Mo (bcc, bulk, approximate) was studied experimentally, and its superconducting temperature equals 0.9 K.

Hg0.7Cr0.3Sr2Ca4Cu5O12.00 (polycrystal, 1245, onset, nominal starting composition, high-pressure synthesised) was studied experimentally, and its superconducting temperature equals 45 K.

Ga3Zr5 was studied experimentally, and its superconducting temperature equals 3.85 K.

Tc (cut from rolled sheet) was studied experimentally, and its superconducting temperature equals 8.2 K.

PbSr2CaCu2O7 (Pb-1212, highest reported, ideal formula) was studied experimentally, and its superconducting temperature equals 70 K.

La1.9Sr0.1CuO4 (underdoped) was studied experimentally, and its superconducting temperature equals 30 K.

As measured, Bi1.9Pb0.1Sr2CaCu2O8.130 (ceramic, tetragonal, onset, sintered in N2) is found to have a superconducting temperature of 84 K.

As measured, MoSr2YCu2O8 (polycrystal, 1212-type, onset, oxygen-deficient O8-δ) is found to have a superconducting temperature of 38 K.

HgBa2CaCu2O6 (Hg-1212, tetragonal) was studied experimentally, and its superconducting temperature equals 128 K.

As measured, Li2Pt3B (P4332) is found to have a superconducting temperature of 2.6 K.

Nb3Al0.8Ga0.2 (Pm-3n, A15) was studied experimentally, and its superconducting temperature equals 19.4 K.

As measured, GeLaPt (I41md, LaPtSi type) is found to have a superconducting temperature of 3.53 K.

As measured, PRuTi (Fe2P type) is found to have a superconducting temperature of 1.3 K.

Mo0.08Ti0.92 (bcc, metastable) was studied experimentally, and its superconducting temperature equals 2.6 K.

As measured, V1.81Ta0.19Hf0.71 (Fd-3m, C15 (Laves phase)) is found to have a superconducting temperature of 10 K.

As measured, ZrRuP (P-62m, Fe2P type) is found to have a superconducting temperature of 13 K.

Cr0.65Ir0.35 (P63/mmc, hcp) was studied experimentally, and its superconducting temperature equals 0.59 K.

As measured, BiPd (P21, α (monoclinic)) is found to have a superconducting temperature of 3.8 K.

RuSr2GdCu2O8 (ceramic, Ru-1212, tetragonal, onset, approximate, oxygen-deficient (8-delta), sol-gel, ~92% phase purity) was studied experimentally, and its superconducting temperature equals 55 K.

As measured, Hg0.8Pb0.2Ba2Ca2Cu3O8 (tetragonal) is found to have a superconducting temperature of 125 K.

Nb3Au (Pm-3n, A15) was studied experimentally, and its superconducting temperature equals 11 K.

Ru (hexagonal) was studied experimentally, and its superconducting temperature equals 0.493 K.

As measured, GdBa2Cu3O6.50 (slowly cooled from 800 C) is found to have a superconducting temperature of 20 K.

As measured, Nb3Bi (Pm-3n, A15) is found to have a superconducting temperature of 2.25 K.